Values from experiment

formula, source, Néel temperature [K]
"Fe (Fm-3m, γ (fcc), coherent precipitates in Cu)", measured, 67
SmFeAsO, measured, 137